Band gap
- TlBiS2: 0.4 eV
- Tl2S: 1.2 eV